## Nb (mean over 0-100 °C, 273 to 373 K)
Lab-measured results
heat capacity: 24.2 J/(mol K)

## SiO2 (amorphous)
Lab-measured results
heat capacity: 40.2 J/(mol K)

## CoSi (298.15 K)
Lab-measured results
heat capacity: 44.335 J/(mol K)

## (H3PO4)2(H2O) (298 K)
Lab-measured results
heat capacity: 252 J/(mol K)